{"formula": "CaCO3 (R-3c, calcite, 423 K)", "source": "experimental", "elastic constant C12 [GPa]": 50.95}
{"formula": "Al2O3", "source": "experimental", "elastic constant C12 [GPa]": 163.6}
{"formula": "Ta (adiabatic, 298 K)", "source": "experimental", "elastic constant C12 [GPa]": 157}
{"formula": "RbBr", "source": "experimental", "elastic constant C12 [GPa]": 4.8}
{"formula": "MnO (manganosite, 298 K)", "source": "experimental", "elastic constant C12 [GPa]": 111.8}
{"formula": "MgCO3 (R-3c, magnesite)", "source": "experimental", "elastic constant C12 [GPa]": 75.6}
{"formula": "Ar (Fm-3m, fcc, 10 K)", "source": "experimental", "elastic constant C12 [GPa]": 2.39}
{"formula": "Nb", "source": "experimental", "elastic constant C12 [GPa]": 134}